| formula | unit cell, measured |
|---|---|
| Te (hexagonal, helical chains) | c = 5.93 Å |
| Pu2S3 (β, orthorhombic) | a = 7.18 Å, b = 10.5 Å, c = 12.98 Å |
| GeTe (Fm-3m, NaCl type, 733 K) | a = 6.01 Å |
| Ga2O3 (R-3c, α, D5_1 type) | a = 4.96 Å, c = 13.42 Å |
| Pb0.8Sn0.2Se (Fm-3m, film, NaCl type, on BaF2(111), grown under lamp irradiation) | a = 6.1 Å |
| Ta (powder, cubic) | a = 3.31 Å |
| PbBi2Te2S2 (aleksite) | a = 4.24 Å, c = 79.76 Å |
| Cu5Zn4Te3O18 (monoclinic) | a = 14.83 Å, b = 8.8 Å, c = 10.38 Å |
| Fe3O4 (magnetite) | a = 8.4 Å |
| (Sr0.8Ca0.2)0.9La0.1CuO2 (P4/mmm, ceramic, infinite-layer) | a = 3.92 Å, c = 3.37 Å |
| K2CO3 (β, monoclinic setting C2/c11, unique axis a, 583 K) | a = 9.92 Å, b = 5.67 Å, c = 7.02 Å |
| ErRh3B2 (ErIr3B2 type) | a = 5.36 Å, b = 9.29 Å, c = 3.1 Å |
| FeS2 (Pa-3, pyrite) | a = 5.4 Å |
| CdTe (zincblende, 300 K) | a = 6.48 Å |
| Ca2SiO4 (α′ (bredigite)) | c = 6.75 Å |
| Tl2Ca2Ba2Cu3O10 (I4/mmm, ceramic, 2223, tetragonal, 298 K) | a = 3.82 Å |